Values from experiment

- CsCoCl3 (upper transition TN1, partially disordered phase below; second transition near 9 K): Néel temperature (measured) 21 K
- NdPt4Ge12 (filled skutterudite, upper of two transitions, second at 0.58 K): Néel temperature (measured) 0.67 K
- TlSr2Ca0.4Tb0.6Cu2O7 (Tb ordering): Néel temperature (measured) 6.2 K
- Fe0.932O: Néel temperature (measured) 195 K
- BiFeO3 (bulk form): Néel temperature (measured) 643 K
- FeCl3(H2O)6: Néel temperature (measured) 1.46 K
- FeTiO3 (ilmenite, almost stoichiometric natural grains in lunar rock): Néel temperature (measured) 57 K
- SmCu4Ag (F-43m, polycrystal, AuBe5 type): Néel temperature (measured) 7 K
- TbNiSi2 (Cmcm, CeNiSi2 type): Néel temperature (measured) 37.6 K
- RbFeCl3: Néel temperature (measured) 2.45 K
- VCl2: Néel temperature (measured) 36 K
- Er (collinear sinusoidal to paramagnet): Néel temperature (measured) 85 K
- Cr0.970Ru0.030: Néel temperature (measured) 557 K
- ErAl (orthorhombic): Néel temperature (measured) 10 K
- Nd2NaOsO6 (P21/c, double perovskite, Nd and Os order together): Néel temperature (measured) 16 K
- FeF2: Néel temperature (measured) 78.5 K
- Li0.1Mn0.9Se (Fm-3m, NaCl type): Néel temperature (measured) 70 K
- Ba3NdIr2O9 (hexagonal perovskite): Néel temperature (measured) 20 K
- NH4CuCl3: Néel temperature (measured) 1.3 K
- Cu3(CO3)2(OH)2 (P21, azurite): Néel temperature (measured) 1.9 K
- CeCuGa3 (sample dependent, varies with Cu/Ga stoichiometry and disorder): Néel temperature (measured) 1.9 K
- Er2Mn2O7 (P2/m, polycrystal, monoclinic layered perovskite): Néel temperature (measured) 2 K
- CsCoBr3 (P63/mmc, CsNiCl3 type, upper of two magnetic transitions): Néel temperature (measured) 28.3 K
- YBa2Cu3O6.15: Néel temperature (measured) 410 K
- FeGe (P6/mmm, B35): Néel temperature (measured) 412 K
- EuFe2As2 (ThCr2Si2 type, ordering of iron moments): Néel temperature (measured) 200 K
- LiCuVO4 (Imma, onset of incommensurate cycloidal (helimagnetic) order): Néel temperature (measured) 2.1 K
- BiCr0.4Ga0.6O3 (R3c): Néel temperature (measured) 18 K
- LaMnO3 (weak spontaneous magnetisation develops below it): Néel temperature (measured) 143 K
- NiO: Néel temperature (measured) 520 K
- BiCrO3 (approximate onset of weak ferrimagnetic ordering, bulk and thin film): Néel temperature (measured) 120 K
- MnI2: Néel temperature (measured) 3.4 K